Laboratory data

As measured, Ti (Ca-CaCl2 deoxidised, about 62 ppm O, 298 K) is found to have a Vickers hardness of 82 kgf/mm².